Measured properties

[experimental] InFe1.75Si0.25O4 (R-3m, YbFe2O4 type, for In-O): bond length = 2.188 Å
[experimental] Ca1.007Mg0.451Fe0.502Mn0.040(CO3)2 (R-3, ankerite, for C-O): bond length = 1.2836 Å
[experimental] VB2 (AlB2 type, for B-B): bond length = 1.727 Å
[experimental] ZrS3 (P21/m, ZrSe3 type, variant A, shortest metal-chalcogen distance, for Zr-S): bond length = 2.602 Å